{"formula": "Re (293 K)", "source": "lab-measured", "thermal conductivity [W/(m K)]": 48.1}
{"formula": "TiCoSb (F-43m, half-Heusler, 298 K)", "source": "lab-measured", "thermal conductivity [W/(m K)]": 24}
{"formula": "Yb0.2Y1.8O3 (ceramic, 117 K)", "source": "lab-measured", "thermal conductivity [W/(m K)]": 9.89}
{"formula": "PbS (Fm-3m, rock salt, lattice part, 298 K)", "source": "lab-measured", "thermal conductivity [W/(m K)]": 2.8}
{"formula": "Y2O3 (polycrystal, cubic, 300 K)", "source": "lab-measured", "thermal conductivity [W/(m K)]": 14}
{"formula": "Si (film, single-crystal SOI layer, 0.83 um thick, undoped, 300 K)", "source": "lab-measured", "thermal conductivity [W/(m K)]": 98}
{"formula": "Th (polycrystal, 573.2 K)", "source": "lab-measured", "thermal conductivity [W/(m K)]": 56}
{"formula": "Bi (lattice part, along binary axis, along a, 80 K)", "source": "lab-measured", "thermal conductivity [W/(m K)]": 11}
{"formula": "Ga2O3 (β, undoped, along [001], 298 K)", "source": "lab-measured", "thermal conductivity [W/(m K)]": 17.6}
{"formula": "Zr0.2Hf0.2Ce0.2Ti0.2Sn0.2O2 (Fm-3m, fluorite, 298 K)", "source": "lab-measured", "thermal conductivity [W/(m K)]": 1.3}
{"formula": "Sb (rhombohedral, 293 K)", "source": "lab-measured", "thermal conductivity [W/(m K)]": 22.5}
{"formula": "Nb4AlC3 (lattice part, Wiedemann-Franz electronic part subtracted, 298 K)", "source": "lab-measured", "thermal conductivity [W/(m K)]": 3.9}
{"formula": "CeFe4Sb12 (Im-3, polycrystal, 5.5e+21 carriers per cm³, filled skutterudite, total, 98% dense, 298 K)", "source": "lab-measured", "thermal conductivity [W/(m K)]": 1.4}
{"formula": "AlN (ceramic, commercial sintered ceramic)", "source": "lab-measured", "thermal conductivity [W/(m K)]": 200}
{"formula": "SmTaO4 (ceramic, monoclinic, 1173 K)", "source": "lab-measured", "thermal conductivity [W/(m K)]": 1.33}
{"formula": "AgCl (Fm-3m, 300 K)", "source": "lab-measured", "thermal conductivity [W/(m K)]": 1.19}
{"formula": "BN (P63/mmc, ceramic, h-BN, hot isostatically pressed, 0.1 mass% B2O3, density 2.2 g/cm3, 298 K)", "source": "lab-measured", "thermal conductivity [W/(m K)]": 50}
{"formula": "Ti0.55Al0.45N (film, PVD coating, 298 K)", "source": "lab-measured", "thermal conductivity [W/(m K)]": 4.6}
{"formula": "UO2 (473 K)", "source": "lab-measured", "thermal conductivity [W/(m K)]": 5.86}
{"formula": "MgO (77 K)", "source": "lab-measured", "thermal conductivity [W/(m K)]": 507}
{"formula": "VB2 (2300 K)", "source": "lab-measured", "thermal conductivity [W/(m K)]": 67.4}
{"formula": "Mg2Si (lattice part, approximate, 298 K)", "source": "lab-measured", "thermal conductivity [W/(m K)]": 9}
{"formula": "Al (foil)", "source": "lab-measured", "thermal conductivity [W/(m K)]": 206}
{"formula": "Dy9.33(SiO4)6O2 (ceramic, oxyapatite, 298 K)", "source": "lab-measured", "thermal conductivity [W/(m K)]": 0.96}
{"formula": "Ti (polycrystal, 673 K)", "source": "lab-measured", "thermal conductivity [W/(m K)]": 19}
{"formula": "CaO (ceramic, approximate, 1273 K)", "source": "lab-measured", "thermal conductivity [W/(m K)]": 7.5}
{"formula": "Fe2VAl (polycrystal, total, mechanically alloyed and pulse-current sintered, 200-300 nm grains)", "source": "lab-measured", "thermal conductivity [W/(m K)]": 15}
{"formula": "Ti (polycrystal, commercially pure, JIS grade 2, 298 K)", "source": "lab-measured", "thermal conductivity [W/(m K)]": 17}
{"formula": "Si3N4 (β)", "source": "lab-measured", "thermal conductivity [W/(m K)]": 18}
{"formula": "VN (cubic, 298 K)", "source": "lab-measured", "thermal conductivity [W/(m K)]": 11}
{"formula": "Cu (573 K)", "source": "lab-measured", "thermal conductivity [W/(m K)]": 366.9}
{"formula": "C (Fd-3m, diamond, approximate value)", "source": "lab-measured", "thermal conductivity [W/(m K)]": 2300}